Experimental results

[lab-measured] UBe12.65Ga0.35 (as cast): superconducting temperature = 0.39 K
[lab-measured] Au2Bi (Fd-3m, cubic Laves): superconducting temperature = 1.9 K